Experiment gives Bi4(SiO4)3 (ceramic, tape sintered at 900 C) a linear thermal expansion coefficient of 7.1 10⁻⁶/K.

Experiment gives TaC (Fm-3m, powder, rock-salt, mean from room temperature to high temperature) a linear thermal expansion coefficient of 6.4 10⁻⁶/K.

Experiment gives CsI (Pm-3m, CsCl type) a linear thermal expansion coefficient of 48 10⁻⁶/K.

Experiments find that Y (P63/mmc, hcp, in the basal plane) has a linear thermal expansion coefficient of 6.2 10⁻⁶/K.

Experiment gives SiC (polycrystal, sublimed, coarse-grained, possible preferred orientation, 298 to 1523 K) a linear thermal expansion coefficient of 4.5 10⁻⁶/K.

Experiments find that MgAl2O4 (spinel, 300 K) has a linear thermal expansion coefficient of 5.6 10⁻⁶/K.

Experiments find that Si3N4 (amorphous) has a linear thermal expansion coefficient of 2.7 10⁻⁶/K.

Experiments find that FeO (373 to 1173 K) has a linear thermal expansion coefficient of 12 10⁻⁶/K.